Measured properties

ThSi2 by measurement -> Vickers hardness 1120 kgf/mm²
Fe18.6Co18.6Ni18.6Cr18.6Mn18.6Al7 (fcc) by measurement -> Vickers hardness 182 kgf/mm²
WB (orthorhombic) by measurement -> Vickers hardness 3700 kgf/mm²
Al2O3 (artificial alumina, 99.98% pure) by measurement -> Vickers hardness 1650 kgf/mm²
WC ((10-10) face, 50 kgf load) by measurement -> Vickers hardness 1300 kgf/mm²
Ag (film, as electrodeposited at 0.8 A/dm2, cyanide bath without additive, 298 K) by measurement -> Vickers hardness 110 kgf/mm²
Mg24Dy5 (second-phase crystals in Mg alloy, 423 K) by measurement -> Vickers hardness 216 kgf/mm²
Au (soft state, approximate) by measurement -> Vickers hardness 20 kgf/mm²
FeSbS (gudmundite, 50 g load) by measurement -> Vickers hardness 570 kgf/mm²
RbBr (doped with 0.46 mol% Sr2+) by measurement -> Vickers hardness 14 kgf/mm²
Ir (fcc, annealed) by measurement -> Vickers hardness 370 kgf/mm²
BaCa12(SiO4)4(PO4)2F2O (ariegilatite, 50 g load, natural mineral) by measurement -> Vickers hardness 356 kgf/mm²
Cd (commercial purity, annealed) by measurement -> Vickers hardness 21 kgf/mm²
Pd0.9421Ir0.0579 by measurement -> Vickers hardness 105 kgf/mm²
Ni8Hg3S9 (C2/m, donharrisite, 5 g load, natural mineral) by measurement -> Vickers hardness 47 kgf/mm²
Pb3As4S9 (P-1, baumhauerite) by measurement -> Vickers hardness 179 kgf/mm²
TiC (approximate value) by measurement -> Vickers hardness 3000 kgf/mm²
Al5FeSi (β, phase particle in cast Al-Si-Cu alloy, 10 gf load) by measurement -> Vickers hardness 1480 kgf/mm²
Ag (natural mineral, mean of reported values) by measurement -> Vickers hardness 58 kgf/mm²
Mg2Ca (573 K) by measurement -> Vickers hardness 10 kgf/mm²
Au (film, electrodeposited from acid solution, 99.99% pure) by measurement -> Vickers hardness 85 kgf/mm²
CaF2 (fluorite) by measurement -> Vickers hardness 190 kgf/mm²
PbF2 ((111) face) by measurement -> Vickers hardness 133 kgf/mm²
Sn (high purity) by measurement -> Vickers hardness 9 kgf/mm²
Hf (hcp, 293 K) by measurement -> Vickers hardness 180 kgf/mm²
Ni (film, as electrodeposited, Watts bath pH 5.0) by measurement -> Vickers hardness 150 kgf/mm²
Pd0.907Mn0.093 (polycrystal, annealed, 298 K) by measurement -> Vickers hardness 85 kgf/mm²
W by measurement -> Vickers hardness 290 kgf/mm²
NaCl (load 0.02 N, 10 s) by measurement -> Vickers hardness 22 kgf/mm²
CuFeS2 (I-42d, chalcopyrite, 100 g load, polished with gamma-alumina on lead lap) by measurement -> Vickers hardness 193 kgf/mm²
CaCO3 (R-3c, calcite) by measurement -> Vickers hardness 136 kgf/mm²
WC by measurement -> Vickers hardness 2250 kgf/mm²